Experimental results

Measurements on TlF yield a cohesive energy of 582 kJ/mol.

Measurements on Y (standard enthalpy of atomization) yield a cohesive energy of 424.7 kJ/mol.

By experiment, one obtains for Ga (α, standard enthalpy of atomisation, 298 K) a cohesive energy of 277 kJ/mol.

Measurements on Gd (enthalpy of sublimation) yield a cohesive energy of 397.5 kJ/mol.

Measurements on CoO yield a cohesive energy of 937 kJ/mol.

By experiment, one obtains for Au (atomization enthalpy at 25 C, 298 K) a cohesive energy of 368.2 kJ/mol.

Measurements on Co yield a cohesive energy of 423.6 kJ/mol.

By experiment, one obtains for P (standard enthalpy of atomisation) a cohesive energy of 314.6 kJ/mol.

By experiment, one obtains for Sc (enthalpy of atomization at 25 C, 298 K) a cohesive energy of 390 kJ/mol.

Measurements on Pb (enthalpy of atomization at room temperature, 298 K) yield a cohesive energy of 195 kJ/mol.

Measurements on Ag (standard enthalpy of atomization, 298 K) yield a cohesive energy of 285 kJ/mol.

By experiment, one obtains for Gd (heat of sublimation at 25 C, 298 K) a cohesive energy of 397.5 kJ/mol.

Measurements on Sb (atomization enthalpy at 298 K, 298 K) yield a cohesive energy of 268.2 kJ/mol.

Measurements on Li (enthalpy of atomization at 298 K, 298 K) yield a cohesive energy of 159.4 kJ/mol.

Measurements on Ag (ccp, atomization enthalpy at 298.15 K, not 0 K, 298.15 K) yield a cohesive energy of 284.9 kJ/mol.

Measurements on Mo (standard enthalpy of atomization at 25 C, most stable form, 298 K) yield a cohesive energy of 651 kJ/mol.

By experiment, one obtains for Tm (standard enthalpy of atomisation) a cohesive energy of 248 kJ/mol.

By experiment, one obtains for Kr (solid, 0 K) a cohesive energy of 11.1 kJ/mol.

Measurements on Na (standard enthalpy of atomisation, 298 K) yield a cohesive energy of 107 kJ/mol.

By experiment, one obtains for Sr (enthalpy of formation of monatomic gas at 298 K, 298 K) a cohesive energy of 160.7 kJ/mol.

Measurements on Se (heat of atomization at 25 C, 298 K) yield a cohesive energy of 227 kJ/mol.

By experiment, one obtains for Sc (standard enthalpy of atomization) a cohesive energy of 377.8 kJ/mol.

Measurements on Ge (sublimation enthalpy at 298 K, 298 K) yield a cohesive energy of 372 kJ/mol.

By experiment, one obtains for Tb (sublimation enthalpy at 25 C, 298 K) a cohesive energy of 393.69 kJ/mol.

Measurements on Nb (standard enthalpy of atomization at 298 K, 298 K) yield a cohesive energy of 721 kJ/mol.

By experiment, one obtains for Al (sublimation enthalpy at 298 K, 298 K) a cohesive energy of 321.9 kJ/mol.

By experiment, one obtains for Cs (atomisation enthalpy at 298 K, 298 K) a cohesive energy of 78.7 kJ/mol.

By experiment, one obtains for C (graphite) a cohesive energy of 713 kJ/mol.

Measurements on Ir (Fm-3m, fcc, standard enthalpy of atomisation) yield a cohesive energy of 627.6 kJ/mol.

By experiment, one obtains for Al (atomization enthalpy at 25 C, 298 K) a cohesive energy of 330 kJ/mol.

By experiment, one obtains for Ag (sublimation energy to atomic gas) a cohesive energy of 277 kJ/mol.

By experiment, one obtains for Sr (enthalpy of atomization to monatomic gas at 298 K, 298 K) a cohesive energy of 160.7 kJ/mol.